Experiment gives Bi (approximate) a melting point of 545 K.
Experiments find that ZnO (under about 1.06 bar vapour pressure) has a melting point of 2248 K.
Experiment gives FeBr2 (cubic) a melting point of 964 K.
Experiments find that CuBr (C) has a melting point of 761 K.
Experiment gives Fe a melting point of 1811.2 K.
Experiments find that CeO2 (Fm-3m, fluorite) has a melting point of 2750 K.
Experiments find that Mn3Si has a melting point of 1348 K.
Experiment gives Rh (cubic) a melting point of 2236 K.
Experiment gives Hf a melting point of 2470 K.
Experiments find that Ca5(PO4)3F (P63/m, apatite, Nd-doped) has a melting point of 1993 K.
Experiments find that CeS has a melting point of 2722 K.
Experiment gives MgSiO3 a melting point of 1834 K.
Experiments find that O2 (solid) has a melting point of 54 K.
Experiments find that V (approximate) has a melting point of 2172 K.
Experiment gives Si0.7Ge0.3 (approximate) a melting point of 1485 K.
Experiments find that Na2CO3(H2O)10 (incongruent, loses water) has a melting point of 306.5 K.
Experiments find that WCl6 (β) has a melting point of 555 K.
Experiments find that SiCl4 has a melting point of 203.8 K.
Experiment gives Mn3O4 (I) a melting point of 1833 K.
Experiments find that SiO2 (quartz) has a melting point of 1740 K.
Experiments find that GaAs (zincblende) has a melting point of 1510 K.
Experiment gives Na2SO4 (approximate) a melting point of 1157 K.
Experiment gives Ta5Si3 (I4/mcm, β, D8m) a melting point of 2823 K.
Experiment gives LiB3O5 a melting point of 1107 K.